Experimental results

SrIrO3 (6H, monoclinic distortion, to perovskite, 1273 K) | experimental | transition pressure 40 kbar
Ce (Fm-3m, γ (fcc), to α phase (fcc), 298 K) | experimental | transition pressure 8 kbar
SmTe (Fm-3m, Fm3m, to Pm3m structure) | experimental | transition pressure 110 kbar
NiF2 (rutile, to orthorhombic rutile-related; approximate, 298 K) | experimental | transition pressure 18 kbar